Experimental results

| formula | superconducting temperature [K], measured |
|---|---|
| NbB2.5 (P6/mmm, AlB2 type, nominal composition, boron-excess NbB2 phase) | 3.9 |
| FeSe (film, 60 nm pulsed laser deposited film, uncoated) | 11 |
| Ga (amorphous, film, highest value reached) | 8.6 |
| Fe0.2Co0.2Ni0.2Rh0.2Ir0.2Zr2 (I4/mcm, CuAl2 type) | 5.4 |
| La1.85Sr0.15CuO4 (K2NiF4 type, highest reached) | 35 |
| CaAlSi (MgB2 type, approximate) | 7.7 |
| B2OsSc (B2LuRu type) | 1.3 |
| ScGe2 (ZrSi2 type) | 1.3 |
| Nb (zone-refined) | 9.2 |
| Sm0.95La0.05FeAsO0.85F0.15 (P4/nmm, powder, ZrCuAsSi type) | 52 |
| DyBa2Cu3O6.9 (approximate, nominal value for the series, oxygen content about 6.9) | 92 |
| Re0.5W0.5 | 5.1 |
| RhGe | 0.96 |
| Mo6Te8 (R-3, hR15) | 1.7 |
| Na2KC60 (Pa-3, sc) | 2.5 |
| La1.7Ca0.3CuO4 (polycrystal, 50% resistive transition, zero field) | 15 |